Reported measurements

According to lab measurements, Bi2S3 (film, orthorhombic, direct, n-type) has a band gap of 1.25 eV.
In the laboratory, As2S3 shows a band gap of 2.2 eV.
According to lab measurements, CuCl (F-43m, γ, zincblende, direct) has a band gap of 3.4 eV.
In the laboratory, GaN (2H, direct) shows a band gap of 3.39 eV.
In the laboratory, Cu2O (Pn-3m, cuprite) shows a band gap of 2.0 eV.
According to lab measurements, ZnSe (direct, 298 K) has a band gap of 2.6 eV.
According to lab measurements, In0.52Al0.096Ga0.384As (film, band-edge PL peak energy, epilayer on InP, photoluminescence, 10 K) has a band gap of 0.98 eV.
According to lab measurements, H2Ti4O9 (powder) has a band gap of 3.54 eV.
According to lab measurements, GaSb (thermal band gap, 300 K) has a band gap of 0.68 eV.
According to lab measurements, SnO2 (300 K) has a band gap of 3.62 eV.
According to lab measurements, CuGaSe2 (I-42d, chalcopyrite, direct) has a band gap of 1.64 eV.
According to lab measurements, WS2 (n-type, approximate value) has a band gap of 1.4 eV.